Band gap
- GaLa3: 0 eV
- BaGa2Sb2: 0.35 eV